Values from experiment

- B4.55C (R-3m, polycrystal, rhombohedral, B 1s, B-C bond component, for B): core-level binding energy (measured) 188.5 eV
- Ba7Nb3.8Mo1.2O20.1 (P-3m1, 7H polytype, 3d5/2, hydrated sample, for Mo, 298 K): core-level binding energy (measured) 233.3 eV
- B (1s, relative to valence band top, for B): core-level binding energy (measured) 188 eV
- Na2SO3 (2p, for Na): core-level binding energy (measured) 30 eV
- As2Se3 (3d, for As): core-level binding energy (measured) 43 eV
- Ti (L3 (2p3/2), relative to Fermi level, for Ti): core-level binding energy (measured) 453.4 eV
- Ir (4d3/2, for Ir): core-level binding energy (measured) 312 eV
- (La0.8Sr0.2)0.98MnO3 (O 1s, surface annealed in dry air, for O): core-level binding energy (measured) 530.9 eV